| compound | refractive index, lab-measured |
|---|---|
| Mg3B2(OH)6(PO4)2(H2O)6 (P-1, at 589 nm, lünebergite, greatest principal value) | 1.5 |
| CaSO4(H2O)2 (at 589 nm, gypsum, mean refractive index of birefringent crystal) | 1.5 |
| NaNO3 (at 589 nm, nitratite, in the basal plane) | 1.6 |
| (CaSO4)2(H2O) (at 589 nm, hexagonal-R, soluble-anhydrite type, artificial, in the basal plane) | 1.6 |
| SrAl3(AsO4)(SO4)(OH)6 (R-3m, at 589 nm, kemmlitzite, in the basal plane) | 1.7 |
| Hf (at 124 nm, along c) | 1.4 |
| VO2 (film, at 1000 nm, metallic state, at transition, 341 K) | 1.6 |
| MnS (at 589 nm, 4-coordinated Mn, mean index if anisotropic) | 2.4 |